Measured properties

NaAlSi3O8 (low albite, triclinic; x2 parallel to b, x1 perpendicular to b and c) was studied experimentally, and its elastic constant C16 equals -0.9 GPa. CaMoO4 (tetragonal, sign depends on choice of +Z axis, 298 K) was studied experimentally, and its elastic constant C16 equals -15 GPa. PbMoO4 (tetragonal 4/m) was studied experimentally, and its elastic constant C16 equals 14 GPa.